[lab-measured] Al2O3 (film, low frequency, typical passivation layer): static permittivity = 8
[lab-measured] LaGaO3 (substrate at microwave frequency): static permittivity = 23.1
[lab-measured] BaTiO3 (tetragonal, small-signal, approximate, along c): static permittivity = 150
[lab-measured] Zn1.7Ti0.175Zr0.525Fe0.6O4 (β): static permittivity = 35
[lab-measured] LiNbO3 (eps22, clamped, doped with 2% ZrO2, in the basal plane, 298 K): static permittivity = 51
[lab-measured] Na2WO4 (ceramic, microwave frequency, cold sintered, >92% dense): static permittivity = 5.8
[lab-measured] NH4H2PO4 (clamped, along a): static permittivity = 55.5
[lab-measured] Al2SiO4F2 (topaz, colourless, along a): static permittivity = 6.25